| compound | unit cell, experimental |
|---|---|
| La6MnGe2S14 (hexagonal) | a = 10.35 Å, c = 5.78 Å |
| Li1.8Ni0.1Mn0.9O2.8 (R-3m, powder, α-NaFeO2 type, indexed on hexagonal α-NaFeO2 cell, weak superlattice peaks ignored) | a = 2.85 Å, c = 14.21 Å |
| CsCr(SO4)2(H2O)12 (Pa-3, alum) | a = 12.38 Å |
| CaAl2Si2O8 (anorthite, triclinic, primitive cell) | a = 8.18 Å, b = 12.88 Å, c = 14.17 Å |
| Hf2Cd (I4/mmm, MoSi2 type) | a = 3.27 Å, c = 11.88 Å |
| Co2Si (orthorhombic, distorted Ni2In type, original axis setting, a and b later interchanged) | a = 7.11 Å, b = 4.92 Å, c = 3.74 Å |
| La2FeCoO6 (powder, monoclinic double perovskite) | a = 5.57 Å, b = 5.5 Å, c = 9.67 Å |
| BaSO4 (barite) | a = 8.87 Å, b = 5.45 Å, c = 7.14 Å |